Measured properties

- BaTiO3 (poled, long indent axis normal to poling direction, load 0.25-1 N): Knoop hardness (experimental) 4.06 GPa
- MgO (Fm-3m, (001) face, rocksalt, along [110], 298 K): Knoop hardness (experimental) 7.35 GPa
- GaAs (F-43m, sphalerite, 25 g load, varies with orientation): Knoop hardness (experimental) 7.5 GPa
- SiC (ceramic, 6H + 15R, hot-pressed, 40 N load): Knoop hardness (experimental) 18.6 GPa
- C (Fd-3m, (001) face, diamond, Type II, along [100]): Knoop hardness (experimental) 100.9 GPa
- SiO2 (quartz): Knoop hardness (experimental) 8.2 GPa
- TiC (Fm-3m, (001) face, rocksalt, along [110], 298 K): Knoop hardness (experimental) 23.03 GPa
- SiC (hexagonal, maximum over indenter orientations and crystal faces): Knoop hardness (experimental) 29.5 GPa
- SiC (ceramic, load 9.81 N, hot pressed, grade SiC-B): Knoop hardness (experimental) 20.1 GPa
- BeO (ceramic, typical commercial ceramic, density 2.85 g/cm3): Knoop hardness (experimental) 9.8 GPa
- Al2O3 (ceramic, microhardness, monolithic ceramic): Knoop hardness (experimental) 15.6 GPa
- C (Fd-3m, diamond, natural diamond): Knoop hardness (experimental) 90 GPa
- Si3N4 (ceramic, β, hot-pressed, MgO additive, minor oxynitride and WC inclusions): Knoop hardness (experimental) 17.9 GPa
- SiC (ceramic, reaction sintered, may contain free Si): Knoop hardness (experimental) 19.8 GPa
- SiC (ceramic, 0.1 kg load, commercial armor ceramic, density 3.13 g/cm3): Knoop hardness (experimental) 27.5 GPa
- TiO2 (P42/mnm, polycrystal, rutile, 200 g load, 298 K): Knoop hardness (experimental) 8.8 GPa
- MgO: Knoop hardness (experimental) 6.4 GPa
- BN ((111) face, cubic, along <110>): Knoop hardness (experimental) 46.8 GPa
- Mo2C (hexagonal, minimum over indenter orientations and crystal faces): Knoop hardness (experimental) 15.4 GPa
- Al23O27N5 (ceramic, load 137.29 N): Knoop hardness (experimental) 12.3 GPa
- Si: Knoop hardness (experimental) 9.3 GPa
- Al2O3 (ceramic, 99.5% Al2O3, 1000 g load, 298 K): Knoop hardness (experimental) 14.7 GPa
- C (film, diamond): Knoop hardness (experimental) 65 GPa
- ZrC (Fm-3m, NaCl structure, maximum over indenter orientations and crystal faces): Knoop hardness (experimental) 22.5 GPa